Values from experiment

compound & method & standard entropy [cal/(mol K)] \\
\hline
Tl2CO3 (298 K) & experiment & 37.1 \\
CoCO3 (298 K) & experiment & 21.2 \\
InS (298 K) & experiment & 16.5 \\
As2Se3 (crystalline, 298.15 K) & experiment & 46.5 \\
Fe4N (298 K) & experiment & 37 \\
Sn (white, 298 K) & experiment & 12.29 \\
MgSO4(H2O) (298 K) & experiment & 30.2 \\
CrCl2 (orthorhombic, 298 K) & experiment & 27.55 \\